Laboratory data

| composition | unit cell, lab-measured |
|---|---|
| PdU2S4 | a = 10.725 Å, b = 13.148 Å, c = 8.381 Å |